Reported measurements

| formula | refractive index, lab-measured |
|---|---|
| SrTiO3 (at 610 nm) | 2.3977 |
| Er2Ge2O7 (at 589 nm, α, least principal value) | 1.88 |
| BaTiO3 (tetragonal 4mm, in the basal plane, 303 K) | 2.437 |
| K2U6O19(H2O)11 (at 589 nm, compreignacite, middle principal value) | 1.798 |